Task: give the experimental result for Si (intrinsic Si, doubly negative vacancy component, for Si).
Answer: activation energy of diffusion 5.1 eV

Q: What activation energy of diffusion has been measured for V (for N, 333 to 2108 K)?
A: 1.5 eV.

Q: What activation energy of diffusion has been measured for InSb (for Sn)?
A: 0.75 eV.

Q: What activation energy of diffusion has been measured for Si (singly positive defect component, equilibrium, for Ga)?
A: 3.9 eV.

Q: What activation energy of diffusion has been measured for KCl (Bi2+ diffusant, for Bi, 673 to 947 K)?
A: 0.97 eV.

Q: What activation energy of diffusion has been measured for Si3N4 (amorphous, film, CVD film from SiH4 and NH3, for Ni)?
A: 2.1 eV.

Task: give the experimental result for Nb (for O, 313 to 423 K).
Answer: activation energy of diffusion 1.2 eV

Q: What activation energy of diffusion has been measured for Ge (trace concentration, for Li, 423 to 1124 K)?
A: 0.51 eV.

Q: What activation energy of diffusion has been measured for GaAs (interstitial diffusion, for Cu, 373 to 773 K)?
A: 0.53 eV.

Task: give the experimental result for Si (for P, 1373 to 1523 K).
Answer: activation energy of diffusion 3.9 eV

Q: What activation energy of diffusion has been measured for Pd (for H)?
A: 0.25 eV.

Task: give the experimental result for Zr2NiH4.8 (from jump rate, higher-energy of two processes, for H).
Answer: activation energy of diffusion 0.38 eV

Q: What activation energy of diffusion has been measured for Si (interstitial oxygen, about 300 C to melting point, for O)?
A: 2.5 eV.

Q: What activation energy of diffusion has been measured for Cu (for H)?
A: 0.4 eV.

Task: give the experimental result for SiO2 (amorphous, for H2).
Answer: activation energy of diffusion 0.58 eV

Q: What activation energy of diffusion has been measured for In (for Tl, 323 to 428 K)?
A: 0.67 eV.

Task: give the experimental result for GaAs (for S).
Answer: activation energy of diffusion 1.9 eV

Q: What activation energy of diffusion has been measured for InP (F-43m, zincblende, for P)?
A: 5.7 eV.

Task: give the experimental result for CoSi2 (film, volume diffusion, for P, 873 to 1073 K).
Answer: activation energy of diffusion 2.6 eV

Q: What activation energy of diffusion has been measured for Ti (Im-3m, β, above about 1200 C, for Ni)?
A: 2.6 eV.

Q: What activation energy of diffusion has been measured for FeO (polycrystal, for Fe, 970 to 1270 K)?
A: 1.3 eV.

Task: give the experimental result for Si (interstitial diffusion, intrinsic Si, for Fe, 303 to 1473 K).
Answer: activation energy of diffusion 0.68 eV

Task: give the experimental result for Pr (bcc, for Pr).
Answer: activation energy of diffusion 1.3 eV

Q: What activation energy of diffusion has been measured for Ge0.8Si0.2 (amorphous, film, structurally relaxed, for Ge, 671 to 709 K)?
A: 2.1 eV.

Task: give the experimental result for CoAl2O4 (spinel, for Co, 1273 to 1673 K).
Answer: activation energy of diffusion 3.7 eV

Task: give the experimental result for La0.6Sr0.4CoO3 (film, grain bulk, approximate, oxygen-deficient, for Sm).
Answer: activation energy of diffusion 3.5 eV

Task: give the experimental result for Pd80Si20 (amorphous, hydrogenated, for H).
Answer: activation energy of diffusion 0.25 eV

Task: give the experimental result for Cu (self-diffusion, for Cu, 958 to 1335 K).
Answer: activation energy of diffusion 2 eV

Task: give the experimental result for Si (low dopant concentration, below 1e18 cm-3, for Ga).
Answer: activation energy of diffusion 3.4 eV

Q: What activation energy of diffusion has been measured for Ni (for Cu)?
A: 2.7 eV.

Task: give the experimental result for BaO (below 1350 K, extrinsic, charge-carrying mechanism via Ba vacancies, for Ba).
Answer: activation energy of diffusion 0.3 eV

Task: give the experimental result for SiC (P63mc, 6H, during high-temperature Al ion implantation, low-concentration tail region, above 1500 C, for Al).
Answer: activation energy of diffusion 1.8 eV